[experimental] ZnS (grade ZnS(s)): density = 4.08 g/cm³
[experimental] HgS (cinnabar, 293 K): density = 8.12 g/cm³
[experimental] Ag3Sb (Pmm2, dyscrasite, measured specific gravity): density = 9.71 g/cm³
[experimental] Mg (hexagonal, 293 K): density = 1.738 g/cm³
[experimental] Co0.84Ni0.16As1.04 (langisite, calculated from X-ray cell and composition): density = 8.174 g/cm³
[experimental] Na2S(H2O)9 (tetragonal, 289 K): density = 1.427 g/cm³
[experimental] Mn2SiO4 (tephroite): density = 4.155 g/cm³
[experimental] Cr3Si (Pm-3n, Cr3Si type): density = 6.46 g/cm³
[experimental] Rb2TeCl6: density = 3.16 g/cm³
[experimental] MgCO3(H2O)5 (lansfordite): density = 1.7 g/cm³
[experimental] N3P3Cl5Br (Pnma, directly measured density): density = 2.27 g/cm³
[experimental] PbO (P4/nmm, red, tetragonal): density = 9.13 g/cm³